Measured properties

Al0.48In0.52As (lattice matched to InP) | experimental | unit cell a = 5.87 Å
K2VOF5 (powder, tetragonal) | experimental | unit cell a = 8.75 Å, c = 17.09 Å
Li2SO4 (monoclinic, 300 K) | experimental | unit cell a = 8.239 Å, b = 4.954 Å, c = 8.474 Å
Ni0.5Co0.5SbS (willyamite, natural mineral, Broken Hill) | experimental | unit cell a = 5.918 Å
NbC (cubic) | experimental | unit cell a = 4.46 Å
SrTiF5 (SrFeF5 type) | experimental | unit cell a = 7.099 Å, b = 7.28 Å, c = 14.787 Å
Tl (P63/mmc, hcp, 99.995% pure, 291 K) | experimental | unit cell a = 3.457 Å, c = 5.525 Å
Au0.47Mn0.53 (cubic, 442 K) | experimental | unit cell a = 3.207 Å
PtBi2 (Pa-3, pyrite) | experimental | unit cell a = 6.702 Å
SrTiO3 | experimental | unit cell a = 3.905 Å
BaLu2CuO5 (powder, Pnma setting) | experimental | unit cell a = 12.031 Å, b = 5.599 Å, c = 7.038 Å
K3Fe10S14 (I4/mmm, bartonite) | experimental | unit cell a = 10.424 Å, c = 20.626 Å
Ca0.25Gd0.75F2.75 (cubic, cubic solid solution, stable above 1020 C) | experimental | unit cell a = 5.56 Å
NaBr (rock salt) | experimental | unit cell a = 5.973 Å
CaMg2As2 (P-3m1, Al2CaSi2 type) | experimental | unit cell a = 4.34 Å, c = 7.13 Å
SiC (α, wurtzite, 300 K) | experimental | unit cell a = 3.087 Å